Values from experiment

- Hg (solid, isothermal): bulk modulus (measured) 38.2 GPa
- RbCl (Fm-3m, rock-salt): bulk modulus (measured) 18.7 GPa